Laboratory data

NiTi (nitinol shape memory wire, 55% Ni 45% Ti) | lab-measured | resistivity 76 μΩ cm
Pu (polycrystal, β, average of several samples, low-temperature end of phase range) | lab-measured | resistivity 117 μΩ cm
Zn (hexagonal, 293 K) | lab-measured | resistivity 6.06 μΩ cm
Pu0.973Ga0.027 (δ, 773 K) | lab-measured | resistivity 108 μΩ cm
TaSi2 (film, CVD, annealed at ≤1000 C) | lab-measured | resistivity 38 μΩ cm
Bi2.2Sr1.8Ca1.05Cu2.1199Li0.0301O8 (in the basal plane, 125 K) | lab-measured | resistivity 250 μΩ cm
Cu0.030Au0.970 (273 K) | lab-measured | resistivity 3.4 μΩ cm
Al (cubic, 293 K) | lab-measured | resistivity 2.72 μΩ cm